According to lab measurements, DyRu2Ge2 (I4/mmm, CeAl2Ga2 type) has a unit cell of a = 4.22 Å, c = 9.86 Å.
According to lab measurements, Dy2Rh3Ge5 (Lu2Co3Si5 type) has a unit cell of a = 9.94 Å, b = 12.04 Å, c = 5.83 Å.